When Sr2CoSi2O7 (at 589 nm, middle principal value) is measured, the refractive index is 1.6.
When KTa0.35Nb0.65O3 (at 633 nm, cubic) is measured, the refractive index is 2.3.